Laboratory data

Experiment gives Mg0.06Hf0.06Al0.88N (film, in the basal plane) a Young's modulus of 305 GPa.